compound, source, monoclinic angle β [°]
"Nd3Fe27.4Ti1.6 (Nd3(Fe,Ti)29 type)", lab-measured, 96.9
TiO2 (TiO2-B (monoclinic)), lab-measured, 107.2
DyO(OH) (monoclinic), lab-measured, 109
"Ce3Fe25Cr4 (Nd3(Fe,Ti)29 type)", lab-measured, 96.671
"Ir2SnSe5 (powder, monoclinic)", lab-measured, 102.08
VO(H2PO4)2(H2O), lab-measured, 121.83
"Sm2SiO4Te (monoclinic, 153 K)", lab-measured, 94.87
Cu2Mg2(PO4)2(OH)2(H2O)5 (nissonite), lab-measured, 99.3
"Cu2NiSiS4 (zincblende-like, monoclinic, 300 K)", lab-measured, 89.6
"Rb2Sn2S8 (α, monoclinic)", lab-measured, 106.7
CaMg(PO4)(OH) (panasqueiraite), lab-measured, 112.33
Mg3.5Al9Si1.5O20 (sapphirine), lab-measured, 125.46
Ca3Al2As4, lab-measured, 90.7
Ga(PO3)3 (monoclinic), lab-measured, 105.89
"VO2 (powder, monoclinic)", lab-measured, 122.65
Cs2Ce(SO4)3(H2O) (monoclinic), lab-measured, 113
Ta6S (monoclinic), lab-measured, 118.1
AgGaP2O7 (NaFeP2O7 (II) type), lab-measured, 112.18
Ca(NH4)2P4O12(H2O)2, lab-measured, 90.82
Zn(S3N2O2)2(AsF6)2(SO2)2, lab-measured, 101.47
Ga (β), lab-measured, 92
Bi3In5S12, lab-measured, 91.2
Ca2P2O7(H2O)2 (monoclinic), lab-measured, 104.99
Ag2S (acanthite), lab-measured, 99.58